Cu (polycrystal, soft copper) | measured | thermal conductivity 385 W/(m K)
Ho3Ga5O12 (Ia-3d, garnet, 300 K) | measured | thermal conductivity 6.5 W/(m K)
Ru (400 K) | measured | thermal conductivity 115 W/(m K)
ZnO (ceramic, 1073 K) | measured | thermal conductivity 5.3 W/(m K)
Ge0.3Si0.7 (p-type, 1.8e20 cm-3 B, 573 K) | measured | thermal conductivity 4.8 W/(m K)
Pt (Fm-3m, fcc, 273 K) | measured | thermal conductivity 75 W/(m K)
Au (293 K) | measured | thermal conductivity 310.5 W/(m K)
Mn (100 K) | measured | thermal conductivity 5.8 W/(m K)
CoFe2O4 (Fd-3m, inverse spinel, approximate value, 298 K) | measured | thermal conductivity 6.28 W/(m K)
C (Fd-3m, diamond, type I diamond, 300 K) | measured | thermal conductivity 990 W/(m K)
Be (hcp, 298 K) | measured | thermal conductivity 220 W/(m K)
Nb (600 K) | measured | thermal conductivity 58 W/(m K)
SrTiO3 (cubic, 300 K) | measured | thermal conductivity 11.2 W/(m K)
Ti (α, commercially pure) | measured | thermal conductivity 17.3 W/(m K)
ZnCr2Se4 (Fd-3m, polycrystal, spinel, hot-pressed, >90% dense, 298 K) | measured | thermal conductivity 3.1 W/(m K)
Al2O3 (ceramic, 99% Al2O3, 298 K) | measured | thermal conductivity 29.3 W/(m K)
Cu0.903Zn0.097 (polycrystal, α (fcc), nominal composition, converted from wt% Zn) | measured | thermal conductivity 184 W/(m K)
Pd (298 K) | measured | thermal conductivity 75.3 W/(m K)
Sn | measured | thermal conductivity 63.5 W/(m K)
Al2O3 (ceramic, full density) | measured | thermal conductivity 29 W/(m K)
KGd(WO4)2 (monoclinic, along [100]) | measured | thermal conductivity 2.8 W/(m K)
GdVO4 (I41/amd, zircon, 1.3 at% Nd, along a, 300 K) | measured | thermal conductivity 9.63 W/(m K)
CdGeP2 (I-42d, chalcopyrite, 300 K) | measured | thermal conductivity 11 W/(m K)
W | measured | thermal conductivity 164.4 W/(m K)